Values from experiment

composition, source, static permittivity
Sr0.2La0.8Ti0.2Al0.8O3 (at microwave frequency), lab-measured, 27
"Ag3AsS3 (proustite, constant stress, in the basal plane)", lab-measured, 22
"Ca0.7Nd0.3Ti0.7Al0.3O3 (rhombic perovskite, at microwave frequency)", lab-measured, 44
"Ba0.5Sr0.5TiO3 (ceramic, at 1 kHz, sintered at 1385 C, 298 K)", lab-measured, 870